Laboratory data

Mo0.924Pt0.076 (411 K) by measurement -> Vickers hardness 779 kgf/mm²
NiS (R3m, millerite, 20 g load) by measurement -> Vickers hardness 179 kgf/mm²
Mo0.9324Ir0.0676 (300 K) by measurement -> Vickers hardness 609 kgf/mm²
ThC by measurement -> Vickers hardness 1000 kgf/mm²
V2O3 (karelianite, 50 g load, natural mineral) by measurement -> Vickers hardness 1790 kgf/mm²
Zr0.8Er0.2O1.9 (Fm-3m, polycrystal, cubic fluorite, arc-melted, 50 g load, nominal composition) by measurement -> Vickers hardness 1450 kgf/mm²
Gd (P63/mmc, (10-10) face, α, hcp) by measurement -> Vickers hardness 23 kgf/mm²
NbB2 (highest reported value, mostly sintered specimens) by measurement -> Vickers hardness 2600 kgf/mm²
Fe78B12Si10 (amorphous) by measurement -> Vickers hardness 910 kgf/mm²
Pt0.8308Pd0.1692 by measurement -> Vickers hardness 90 kgf/mm²
Si3N4 (ceramic) by measurement -> Vickers hardness 1400 kgf/mm²
SiC (microhardness, load-dependent, approximate guide value) by measurement -> Vickers hardness 3500 kgf/mm²
HfN (HV 0.05, 50 gf load) by measurement -> Vickers hardness 1700 kgf/mm²
NiTi2 (face-centered cubic) by measurement -> Vickers hardness 700 kgf/mm²
Si3N4 (ceramic, fully dense, pressureless sintered after nitridation (NPS), 298 K) by measurement -> Vickers hardness 1500 kgf/mm²
NbC by measurement -> Vickers hardness 2000 kgf/mm²